Laboratory data

compound & method & melting point [°C] \\
\hline
TaC (approximate) & experiment & 3800 \\
SiI4 (Pa-3, cubic) & experiment & 120.5 \\